Measured properties

- CdTiO3 (perovskite, adiabatic aggregate value): bulk modulus (lab-measured) 212 GPa
- Zn (0 K): bulk modulus (lab-measured) 66.1 GPa
- SrSO4 (celestite, isotropic polycrystalline average): bulk modulus (lab-measured) 82.5 GPa
- Fe3O4 (Fd-3m, powder, spinel, isothermal, 3rd-order Birch-Murnaghan fit, K' free, 298 K): bulk modulus (lab-measured) 184 GPa
- Cr2O3 (R-3c, eskolaite, isothermal): bulk modulus (lab-measured) 231 GPa
- SrF2 (Fm-3m, fluorite, isothermal, 295 K): bulk modulus (lab-measured) 69.44 GPa
- Fe3Al2Si3O12 (almandine garnet, isothermal, Birch-Murnaghan fit, 298 K): bulk modulus (lab-measured) 175 GPa
- Cu (polycrystal, fcc, annealed bar): bulk modulus (lab-measured) 136.3 GPa
- Au: bulk modulus (lab-measured) 165 GPa
- SiO2 (quartz): bulk modulus (lab-measured) 37.1 GPa
- CaO: bulk modulus (lab-measured) 117 GPa
- CdTe: bulk modulus (lab-measured) 43.7 GPa